compound	melting point (measured) [°C]
B4C (average value)	2450
PCl3Br18	24.5
SnF4	442
YN (approximate)	2671
GaBr3	122
CuFeCl4 (congruent)	320
Li	177.8
Cs3Y(SO4)3 (incongruent)	980
KSn3Cl7	208
Cu2S	1135
Rh (ccp)	1960
UAl4 (incongruent, peritectic decomposition to UAl3 and Al-rich melt)	732
FeF2	1100
CsLiCl2 (incongruent)	354
(H2SO4)4(SO3)	-11
HfC	3890
TiCl4	-23.5
Au2Bi (Fd-3m, cubic)	373
Ca2B2O5 (congruent)	1298
Ag (>99% pure)	961
PoCl4 (in Cl2 atmosphere)	300